Values from experiment

AgF2 (3d5/2, for Ag) | measured | core-level binding energy 367.3 eV
Li2Si2O5 (polycrystal, O 1s, non-bridging oxygen, glass ceramic crystallized at 1 atm, for O) | measured | core-level binding energy 529.51 eV
AlN (film, N 1s, sputtered film on M2 steel, C 1s at 284.8 eV, for N) | measured | core-level binding energy 396.8 eV
CuO (2p3/2, C 1s set at 284.9 eV, for Cu) | measured | core-level binding energy 933.7 eV
BaO (film, 3d5/2, for Ba) | measured | core-level binding energy 779.1 eV
Se (M3 (3p3/2), for Se) | measured | core-level binding energy 162 eV
Ti2O3 (O 1s, average of database entries, for O) | measured | core-level binding energy 529.6 eV
ZnS (2p1/2, for Zn) | measured | core-level binding energy 1044.2 eV
NaAlSi3O8 (albite, 1s, for Na) | measured | core-level binding energy 1072.2 eV
NaI (4s, relative to conduction band bottom, for I) | measured | core-level binding energy 187.5 eV
Nb2O5 (amorphous, Nb 3d doublet, higher-energy peak (3d3/2), for Nb) | measured | core-level binding energy 209.9 eV
Sc (3s, for Sc) | measured | core-level binding energy 54 eV
PdCl2 (Cl 2p, C 1s reference 285.0 eV, for Cl) | measured | core-level binding energy 199.3 eV
As (2s, relative to valence band top, for As) | measured | core-level binding energy 1527 eV
Ba3(ReO5)2 (4f7/2, for Re) | measured | core-level binding energy 46.6 eV
Te (3d3/2, from valence band top, for Te) | measured | core-level binding energy 583.4 eV